{"formula": "Ge20Sb15Se65 (amorphous, at 10000 nm)", "source": "lab-measured", "refractive index": 2.5858}
{"formula": "C (Fd-3m, at 620 nm, diamond)", "source": "lab-measured", "refractive index": 2.415}
{"formula": "Pb3AlF9(H2O) (at 589 nm, aravaipaite, least principal value)", "source": "lab-measured", "refractive index": 1.678}
{"formula": "SiO2 (amorphous, at 768.2 nm, 293 K)", "source": "lab-measured", "refractive index": 1.4539}
{"formula": "H2O (at 589 nm, ice, along c)", "source": "lab-measured", "refractive index": 1.307}
{"formula": "Al2O3 (film, at 546 nm, 158.6 nm film, homogeneous-film Sellmeier dispersion fit)", "source": "lab-measured", "refractive index": 1.649}
{"formula": "CuCl (wavelength region 0.4-20.5 um)", "source": "lab-measured", "refractive index": 1.93}
{"formula": "NaCa3(CO3)2F3(H2O) (at 589 nm, greatest principal value)", "source": "lab-measured", "refractive index": 1.563}
{"formula": "SiC", "source": "lab-measured", "refractive index": 2.59}
{"formula": "CaF2 (at 1030 nm)", "source": "lab-measured", "refractive index": 1.428}
{"formula": "CaSi6Al2O16(H2O)7 (at 589 nm, stilbite, least principal value)", "source": "lab-measured", "refractive index": 1.49}
{"formula": "Ca4Al2Fe2O10 (at 589 nm, orthorhombic, middle principal value)", "source": "lab-measured", "refractive index": 2.01}
{"formula": "ZrO2 (at 589 nm, baddeleyite, least principal value)", "source": "lab-measured", "refractive index": 2.13}
{"formula": "SiO2 (at 589 nm, tridymite, orthorhombic, least principal value)", "source": "lab-measured", "refractive index": 1.469}
{"formula": "MnF2 (at 589 nm, tetragonal, in the basal plane)", "source": "lab-measured", "refractive index": 1.472}
{"formula": "Mn3B4O9 (at 589 nm, least principal value, 298 K)", "source": "lab-measured", "refractive index": 1.617}
{"formula": "ThO2 (film, at 260 nm)", "source": "lab-measured", "refractive index": 2.041}
{"formula": "Ge (at 13000 nm)", "source": "lab-measured", "refractive index": 4.002}
{"formula": "AlF3 (film, evaporated film)", "source": "lab-measured", "refractive index": 1.39}
{"formula": "Mn5Al2Si3O10(OH)8 (at 589 nm, pennantite)", "source": "lab-measured", "refractive index": 1.667}
{"formula": "Fe2SiO4 (at 589 nm, fayalite, greatest principal value)", "source": "lab-measured", "refractive index": 1.886}
{"formula": "ZnS (β)", "source": "lab-measured", "refractive index": 2.4}
{"formula": "Cr2O3 (at 589 nm, pigment, single value)", "source": "lab-measured", "refractive index": 2.5}
{"formula": "NaCa3(CO3)2F3(H2O) (P32, at 589 nm, sheldrickite, in the basal plane)", "source": "lab-measured", "refractive index": 1.538}
{"formula": "V2O5 (film, sol-gel coating)", "source": "lab-measured", "refractive index": 2}
{"formula": "Se (amorphous)", "source": "lab-measured", "refractive index": 2.46}
{"formula": "ZnO (at 589 nm, zincite)", "source": "lab-measured", "refractive index": 2.01}
{"formula": "Mn (at 495.9 nm)", "source": "lab-measured", "refractive index": 2.25}
{"formula": "Ca9Al2V28O80(H2O)56 (I41/amd, at 589 nm, sherwoodite, along c)", "source": "lab-measured", "refractive index": 1.735}
{"formula": "PbF2 (at 589 nm, 8-coordinated Pb)", "source": "lab-measured", "refractive index": 1.766}
{"formula": "CdSe (P63mc, wurtzite)", "source": "lab-measured", "refractive index": 2.57}
{"formula": "InAs (at 248 nm)", "source": "lab-measured", "refractive index": 1.524}